formula	unit cell (measured)
Mg2SiO4 (γ)	a = 8.065 Å
K2NpF6 (Fm-3m, α)	a = 5.905 Å
CoSO4(H2O)7 (bieberite)	a = 14.13 Å, b = 6.55 Å, c = 11 Å
Sr10(PO4)6CO3 (P63/m, apatite)	a = 9.882 Å, c = 7.239 Å